{"formula": "Ti3Al (P63/mmc, Ni3Sn type)", "source": "experimental", "unit cell": "a = 5.73 Å"}